Values from experiment

formula	density (experimental) [g/cm³]
MnS (alabandite, printed as specific gravity)	4
Sr(NO3)2(H2O)4 (monoclinic)	2.2
BaB2O4(H2O) (298 K)	3.3
PbCrO4 (crocoite, given as specific gravity)	6.12
BN (F-43m, cubic, zinc blende)	3.48
CaCO3 (R-3c, calcite, printed as specific gravity)	2.7
EuLu2S4 (I-43d, Th3P4 type)	7.06
Se (amorphous, vitreous, from specific gravity)	4.28
Cu6PbO2(SeO3)2Cl5 (allochalcoselite, monoclinic, calculated from X-ray cell)	4.606
KNaFeSi4O10 (P-1, phenaxite)	2.74
BeCl2 (β' (cubic primitive))	1.87
Yb (fcc)	7.01
FeS2 (Pa-3, pyrite)	4.992
Fe8Si2O10(OH)8 (cronstedtite)	3.45
Li2Mo3O10(H2O)5.7	2.56
MnB2 (hexagonal, theoretical density from lattice)	5.34